Measured properties

According to lab measurements, Sn (β, tetragonal, A5) has a melting point of 505.12 K.
In the laboratory, AgTlSe2 shows a melting point of 600 K.
In the laboratory, As2S3 (monoclinic) shows a melting point of 583.15 K.
According to lab measurements, Si (diamond) has a melting point of 1693 K.
According to lab measurements, Cu (99+% purity) has a melting point of 1355 K.
In the laboratory, AlCl3 (above 433 K boiling (sublimation) point, so under slight pressure) shows a melting point of 463 K.
According to lab measurements, H3PO2 has a melting point of 299.7 K.
In the laboratory, NaAlSi3O8 shows a melting point of 1372 K.
In the laboratory, K (bcc) shows a melting point of 336.7 K.
According to lab measurements, P3N3F6 (cyclic trimer) has a melting point of 299 K.
According to lab measurements, AgBr (cubic) has a melting point of 700 K.
According to lab measurements, Pr (bcc) has a melting point of 1208 K.
According to lab measurements, Re (P63/mmc, hcp) has a melting point of 3460 K.
According to lab measurements, Na2SO4(H2O)7 (incongruent, metastable phase) has a melting point of 296.62 K.
According to lab measurements, VN (cubic, unreliable, nitrogen loss on heating) has a melting point of 2450 K.
In the laboratory, LiF (W-doped scintillator) shows a melting point of 1133 K.